Laboratory data

Task: give the experimental result for BaO (cubic, Hill average from single-crystal moduli, 298 K).
Answer: shear modulus 36 GPa

Q: What shear modulus has been measured for B2O3 (amorphous, 298 K)?
A: 6.55 GPa.

Q: What shear modulus has been measured for Al (polycrystal, fcc, Hill average of single-crystal constants)?
A: 26 GPa.

Q: What shear modulus has been measured for Ti2AlC0.5N0.5 (polycrystal)?
A: 124 GPa.

Q: What shear modulus has been measured for Mg (P63/mmc, hcp (A3))?
A: 16.87 GPa.

Q: What shear modulus has been measured for NaI (Fm-3m)?
A: 8.4 GPa.

Task: give the experimental result for Cu0.530Ni0.470 (polycrystal, 298 K).
Answer: shear modulus 61.2 GPa

Q: What shear modulus has been measured for Pt (polycrystal, averaged literature data, extrapolated to 0 K with empirical linear temperature law, 0 K)?
A: 57.47 GPa.

Q: What shear modulus has been measured for Ge (cubic, 298 K)?
A: 53.82 GPa.

Q: What shear modulus has been measured for Al4.76Si1.24O9.62 (Pbam, mullite, isotropic average)?
A: 86.8 GPa.

Q: What shear modulus has been measured for RbMnF3 (Pm-3m, perovskite (cubic), Hill average from single-crystal constants, 295 K)?
A: 34.1 GPa.

Q: What shear modulus has been measured for Ni (polycrystal, fcc)?
A: 79 GPa.

Q: What shear modulus has been measured for Re (P63/mmc, hcp)?
A: 178 GPa.

Task: give the experimental result for Al.
Answer: shear modulus 24.5 GPa

Task: give the experimental result for Mg2Si2O6 (enstatite).
Answer: shear modulus 74.9 GPa

Q: What shear modulus has been measured for H2O (hexagonal ice, Hill average of measured single-crystal constants, 257 K)?
A: 3.66 GPa.

Task: give the experimental result for Y (P63/mmc, hcp, production-grade metal).
Answer: shear modulus 26.2 GPa

Q: What shear modulus has been measured for SiO2 (amorphous, drawn fibre, 20 um diameter, +/-20%)?
A: 39 GPa.

Q: What shear modulus has been measured for Cd (P63/mmc, hexagonal close-packed)?
A: 24.1 GPa.

Q: What shear modulus has been measured for AlSb (isotropic average)?
A: 32.5 GPa.

Q: What shear modulus has been measured for TiBe12 (ceramic)?
A: 127 GPa.

Task: give the experimental result for Si3N4 (isotropic average).
Answer: shear modulus 123 GPa

Q: What shear modulus has been measured for Au0.090Pd0.910 (polycrystal, annealed and quenched, 298 K)?
A: 48 GPa.

Q: What shear modulus has been measured for Fe0.943O (298 K)?
A: 46.4 GPa.

Task: give the experimental result for NaCl (600 K).
Answer: shear modulus 12.11 GPa

Task: give the experimental result for SiC (ceramic, armour-grade tile, density 3.155 g/cm3).
Answer: shear modulus 164 GPa

Task: give the experimental result for TiO2.
Answer: shear modulus 112 GPa

Q: What shear modulus has been measured for Rh (Fm-3m, fcc, annealed, 298 K)?
A: 147 GPa.

Task: give the experimental result for Be (averaged experimental value referred to 0 K, 0 K).
Answer: shear modulus 156.91 GPa

Task: give the experimental result for Pt (300 K).
Answer: shear modulus 59 GPa

Task: give the experimental result for W (Im-3m, bcc).
Answer: shear modulus 153 GPa

Q: What shear modulus has been measured for CaO (polycrystal, 298 K)?
A: 76.1 GPa.